Values from experiment

composition & method & density [g/cm³] \\
\hline
Cu & experiment & 8.9 \\
SiC (polycrystal, dense ultra-high-purity CVD material) & experiment & 3.2 \\
Na2SO4 (orthorhombic) & experiment & 2.7 \\
Si3N4 (whisker, from specific gravity) & experiment & 3.2 \\
Li2Sr6CdGe4S16 (cubic) & experiment & 3.6 \\
Mg3Al2(SiO4)3 (Ia-3d, pyrope (garnet), calculated from unit cell, given as specific gravity) & experiment & 3.6 \\
FeSO4(H2O)5 (siderotilate) & experiment & 2.2 \\
Pb(SeO3)2 (monoclinic) & experiment & 5.5 \\
Fe0.943O (298 K) & experiment & 5.7 \\
Y3Al5O12 (Ia-3d, garnet, printed as specific gravity) & experiment & 4.6 \\
Ba(Cu0.5W0.5)O3 (perovskite-type) & experiment & 7.7 \\
S (yellow, orthorhombic) & experiment & 2.1 \\